Reported measurements

compound	refractive index (experimental)
ZnGeP2 (I-42d, at 10600 nm, chalcopyrite)	3.09
Mg1.75Fe5.25Si8O22F2 (at 589 nm, cummingtonite, monoclinic, greatest principal value)	1.671
Ga2O3 (C2/m, at 532 nm, β, along perpendicular to (100))	1.9201
FeWO4 (at 671 nm, ferberite, middle principal value)	2.4
Cu (at 589 nm, real part of complex index)	0.62
SiO (film, at 1500 nm, indicative, varies with preparation)	1.855
InP (at 413.3 nm)	4.395
Ge (mid-infrared)	4.03
CdS (at 515 nm, in the basal plane, 298 K)	2.743
InP (at 590.4 nm, 300 K)	3.604
SnO2 (film, visible)	2
Ca2SiO3(OH)2 (at 589 nm, hillebrandite, single listed index)	1.61
H2O (at 589.3 nm, ice, relative to vacuum, along c, 270 K)	1.3104
C (Fd-3m, diamond, in the visible)	2.42
Ca2Al2SiO7 (at 589 nm, tetragonal, along c)	1.658
Ag (film, at 400 nm, evaporated mirror coating)	0.075